Experimental results

SiO2 (at 627.8 nm, quartz, absolute index (relative to vacuum), along c, 578 K) | experimental | refractive index 1.55
ZnS (at 360 nm, hexagonal (6mm), in the basal plane) | experimental | refractive index 2.705
Al2O3 (film, at 1000 nm) | experimental | refractive index 1.6
Mg2Al4Si5O18 (at 589 nm, indialite, in the basal plane) | experimental | refractive index 1.541
CaAl2Si7O18(H2O)7 (at 589 nm, stilbite, mean refractive index) | experimental | refractive index 1.5
SiO2 (at 589 nm, tridymite) | experimental | refractive index 1.47
GaAs (zincblende, at photon energy near the band gap, 300 K) | experimental | refractive index 3.655
KNbO3 (orthorhombic, middle principal value) | experimental | refractive index 2.2195
RbF (at 2000 nm) | experimental | refractive index 1.388
Ag (at 399.2 nm, 298 K) | experimental | refractive index 0.082
B(OH)3 (at 589 nm, least principal value) | experimental | refractive index 1.337
Ca9Si6O18H2(OH)8(H2O)6 (at 589 nm, jennite, greatest principal value) | experimental | refractive index 1.571